Bi2Sr2CaCu2O8 (film, 2212, zero resistance, layer made by Ca diffusion into 2201 crystal, oxygen content not determined) was studied experimentally, and its superconducting temperature equals 85 K.
RhSi3Th (tI10) was studied experimentally, and its superconducting temperature equals 1.8 K.